Reported measurements

composition & method & diffusion prefactor D0 [cm²/s] \\
\hline
Co0.891Ni0.109 (for Ni, 1417 to 1570 K) & experiment & 0.17 \\
TiN (Fm-3m, polycrystal, rock-salt, chemical diffusion, for N, 1473 to 1723 K) & experiment & 0.58 \\
ZnSe (Se-saturated crystals, for Se, 1133 to 1293 K) & experiment & 0.13 \\
Ni0.507Co0.493 (for Co, 1383 to 1592 K) & experiment & 0.18 \\
Cu (interdiffusion, dilute limit, for Ni, 1038 to 1339 K) & experiment & 1.4 \\
Fe (polycrystal, α, for C, 623 to 1123 K) & experiment & 0.0062 \\
Ag (for Ag) & experiment & 0.724 \\
Nb0.2V0.8 (interdiffusion, smoothed against composition, for Nb-V, 1678 to 2023 K) & experiment & 0.033 \\
Al (for Zn, 613 to 913 K) & experiment & 0.2 \\
GaAs (low concentration limit, for Sn) & experiment & 0.038 \\
Pt (14.9 at% Ni alloy, for Ni, 1316 to 1674 K) & experiment & 0.00078 \\
InAs (for Se, 873 to 1173 K) & experiment & 12.6 \\
Ag (for In, 773 to 1173 K) & experiment & 0.41 \\
Si (interstitial diffusion, for Fe, 1373 to 1623 K) & experiment & 0.0062 \\
ZnS (for In, 1023 to 1273 K) & experiment & 30 \\
Fe0.9503C0.0497 (polycrystal, for Fe, 1273 to 1573 K) & experiment & 0.029 \\
Si (for B, 1373 to 1523 K) & experiment & 2.46 \\
TiO2 (P42/mnm, rutile, extrinsic, about 150 ppm Al2O3, for Ti, along c) & experiment & 0.064 \\
Ti0.643Nb0.357 (Im-3m, β (bcc), straight-line Arrhenius fit, for Ti) & experiment & 0.25 \\
Ti (alpha, for Co, along c, 875 to 1135 K) & experiment & 0.019 \\
Ni (for H) & experiment & 0.0055 \\
U0.9Mo0.1 (for U, 1073 to 1313 K) & experiment & 0.0025 \\
KAlSi3O8 (C2/m, orthoclase, for Ar, 773 to 1073 K) & experiment & 0.00982 \\
Pb (for In, 437 to 493 K) & experiment & 33 \\
Ag (for Ag) & experiment & 0.3 \\
Ti (α, for Co, in the basal plane, 871 to 1135 K) & experiment & 0.019 \\
Co94Fe6 (1081 K to Curie temperature, for Fe) & experiment & 0.58 \\
Pu (polycrystal, δ, for Pu, 594 to 715 K) & experiment & 0.517 \\
Si (for O) & experiment & 0.21 \\
Ni (Fm-3m, fcc, for T) & experiment & 0.0043 \\
Cu (infinite dilution, for Au) & experiment & 0.69 \\
Al0.945Mg0.055 (polycrystal, for Al, 603 to 733 K) & experiment & 0.21 \\